Measured properties

By experiment, one obtains for EuSF (P4/nmm, powder, PbFCl type) a unit cell of a = 3.87 Å.

By experiment, one obtains for VC (cubic carbide) a unit cell of a = 4.17 Å.

Measurements on Nb2Al (tetragonal) yield a unit cell of a = 9.94 Å.

By experiment, one obtains for CuO (powder, tenorite, 11 K) a unit cell of a = 4.68 Å, b = 3.42 Å, c = 5.13 Å.